The band gap is 3.43 eV for SrBi2Nb2O9 and 1.3 eV for CuNb3O8.